Reported measurements

AlH3 (298 K) was studied experimentally, and its standard entropy equals 7.2 cal/(mol K).
As measured, Bi2O3 (α (bismite), 298 K) is found to have a standard entropy of 36 cal/(mol K).
GeSe (298 K) was studied experimentally, and its standard entropy equals 19 cal/(mol K).
ZrCl4 (298 K) was studied experimentally, and its standard entropy equals 43 cal/(mol K).
GeP (298 K) was studied experimentally, and its standard entropy equals 15 cal/(mol K).
As measured, KIO3 (298 K) is found to have a standard entropy of 36 cal/(mol K).
As measured, MgFe2O4 (magnesioferrite, cubic, 298 K) is found to have a standard entropy of 30 cal/(mol K).
Ce (γ, 298 K) was studied experimentally, and its standard entropy equals 17 cal/(mol K).
K2CrO4 (SOL-A, 298 K) was studied experimentally, and its standard entropy equals 48 cal/(mol K).
As measured, NaCl (halite, 298.15 K) is found to have a standard entropy of 17 cal/(mol K).
As measured, PuC0.81 (298.15 K) is found to have a standard entropy of 17 cal/(mol K).
As measured, CdCl2 (298 K) is found to have a standard entropy of 28 cal/(mol K).
CaO (cubic) was studied experimentally, and its standard entropy equals 9.5 cal/(mol K).
Cs2Cr2O7 (298 K) was studied experimentally, and its standard entropy equals 79 cal/(mol K).
GaP (F-43m, sphalerite, from cell with black phosphorus, 298 K) was studied experimentally, and its standard entropy equals 13 cal/(mol K).
As measured, Ga2O3 (298 K) is found to have a standard entropy of 20 cal/(mol K).